Researchers measured SiO2 (P41212, α-cristobalite) and found that its unit cell is a = 4.978 Å, c = 6.948 Å.
When CuInSe2 (I-42d, film, chalcopyrite, flash evaporated, Cu/In near 1) is measured, the unit cell is a = 5.785 Å.